Laboratory data

Q: What thermal conductivity has been measured for Co (298 K)?
A: 90 W/(m K).

Q: What thermal conductivity has been measured for Cr (engineering material, 293 K)?
A: 86 W/(m K).

Q: What thermal conductivity has been measured for Al2O3 (ceramic, sintered, 77 K)?
A: 157 W/(m K).

Task: give the experimental result for AlN (ceramic, commercial sintered substrate, reducing atmosphere).
Answer: thermal conductivity 260 W/(m K)

Q: What thermal conductivity has been measured for S (amorphous, 300 K)?
A: 0.206 W/(m K).

Q: What thermal conductivity has been measured for CeRu4Sn6 (approximate maximum of κ(T), essentially isotropic, 28 K)?
A: 6.3 W/(m K).

Task: give the experimental result for Cr (solid at the melting point, 2180 K).
Answer: thermal conductivity 45 W/(m K)

Task: give the experimental result for Ru (smoothed fit to data, 200 K).
Answer: thermal conductivity 119.42 W/(m K)

Task: give the experimental result for Mg (800 K).
Answer: thermal conductivity 146 W/(m K)

Task: give the experimental result for W (373 K).
Answer: thermal conductivity 165 W/(m K)

Task: give the experimental result for Sn (473 K).
Answer: thermal conductivity 57.8 W/(m K)

Task: give the experimental result for Al2O3 (ceramic, 99.9% pure, translucent, 673 K).
Answer: thermal conductivity 12.6 W/(m K)

Q: What thermal conductivity has been measured for Zn (600 K)?
A: 103 W/(m K).

Task: give the experimental result for SiO2 (amorphous, film, CMOS field oxide, 300 K).
Answer: thermal conductivity 1.28 W/(m K)

Task: give the experimental result for Ge (373 K).
Answer: thermal conductivity 46 W/(m K)

Task: give the experimental result for Al6Si2O13 (ceramic, mullite, package material).
Answer: thermal conductivity 5 W/(m K)